Pd77.5Cu6Si16.5 (amorphous) by measurement -> bulk modulus 164 GPa
BeAl2O4 by measurement -> bulk modulus 242 GPa
CoO (298 K) by measurement -> bulk modulus 190.5 GPa
CaMoO4 (tetragonal, Hill average of single-crystal constants, adiabatic, 298 K) by measurement -> bulk modulus 80.17 GPa
GeO2 (P42/mnm, rutile type, K' fixed at 4) by measurement -> bulk modulus 265 GPa
Ce3Pd20Ge6 (150 K) by measurement -> bulk modulus 137.5 GPa
Ni (fcc, commercial purity) by measurement -> bulk modulus 176 GPa
Zr (0 K) by measurement -> bulk modulus 97.2 GPa
TiO2 (P42/mnm, rutile) by measurement -> bulk modulus 211 GPa
Ru (P63/mmc, hcp, annealed, 298 K) by measurement -> bulk modulus 292 GPa
Mg2SiO4 (Fd-3m, spinel) by measurement -> bulk modulus 183 GPa
Mo (Im-3m, bcc, 298 K) by measurement -> bulk modulus 262.6 GPa
SrF2 (Fm-3m, fluorite, low-temperature limit) by measurement -> bulk modulus 74.5 GPa
Th (Birch equation fit, 298 K) by measurement -> bulk modulus 57.3 GPa
Na2CsC60 (orthorhombic polymer) by measurement -> bulk modulus 28.9 GPa
CaCO3 (R-3c, calcite, 500 K) by measurement -> bulk modulus 67.9 GPa
FeSiO3 (P21/c, clinoferrosilite P21/c, isothermal, pressure derivative fixed at 4.3) by measurement -> bulk modulus 100 GPa
NaBr (298 K) by measurement -> bulk modulus 20 GPa
KCl (Fm-3m, rock-salt) by measurement -> bulk modulus 20.8 GPa
MgCO3 (R-3c, calcite type, adiabatic, Hill average from measured single-crystal stiffnesses, 298 K) by measurement -> bulk modulus 113.8 GPa
Ge (4-coordinate) by measurement -> bulk modulus 75 GPa
Mn (cubic, adiabatic, 293 K) by measurement -> bulk modulus 125 GPa
NaCl (isothermal, 300 K) by measurement -> bulk modulus 24 GPa
BaTe (Fm-3m, rock-salt) by measurement -> bulk modulus 30.5 GPa
NaBr (Fm-3m, rock salt, adiabatic, from single-crystal elastic constants, 295 K) by measurement -> bulk modulus 20.65 GPa
MgAl2O4 (spinel, isothermal, pressure derivative assumed 4) by measurement -> bulk modulus 194 GPa
Cd (P63/mmc, hexagonal close-packed) by measurement -> bulk modulus 46.74 GPa
Rh (polycrystal, 298 K) by measurement -> bulk modulus 267 GPa
Mg1.834Fe0.166SiO4 (olivine, adiabatic, Reuss value from single-crystal elastic constants, 298 K) by measurement -> bulk modulus 128.9 GPa
H2O (ice, adiabatic) by measurement -> bulk modulus 8.9 GPa
ZrN by measurement -> bulk modulus 248 GPa
GaAs (polycrystal, 298 K) by measurement -> bulk modulus 76 GPa